Laboratory data

compound	melting point (lab-measured) [°C]
Mg(ClO4)2(H2O)6 (Pmn21, in a sealed tube)	193
Mo (cubic)	2610
ScN	2700
PbB4O7	768
NbC	3700
NiCl2 (in sealed tube)	1001
B (β-rhombohedral)	2092
AgBr	432
H2 (solid, orthohydrogen, triple point)	-259.11
Cu2S	1130
BeO (ceramic, 99.8% purity)	2510
CsMnCl3	617